composition	birefringence (measured)
ZrSiO4 (I41/amd, at 589 nm, zircon, mean value, natural mineral)	0.062
PbMoO4 (at 589 nm, wulfenite)	0.12